Laboratory data

Si3N4 (ceramic, commercial grade NC 132) by measurement -> nanoindentation hardness 21.6 GPa